{"formula": "ZrI4 (cubic, 298 K)", "source": "lab-measured", "standard entropy [J/(mol K)]": 260.2}
{"formula": "CuSO4 (298 K)", "source": "lab-measured", "standard entropy [J/(mol K)]": 113.5}
{"formula": "Fe2O3 (hematite, 298.15 K)", "source": "lab-measured", "standard entropy [J/(mol K)]": 87.61}
{"formula": "Ga (298 K)", "source": "lab-measured", "standard entropy [J/(mol K)]": 40.727}